Measured properties

Experiments find that Nb2AsC has a bulk modulus of 224 GPa.

Experiment gives W (Im-3m, bcc, adiabatic, 300 K) a bulk modulus of 311 GPa.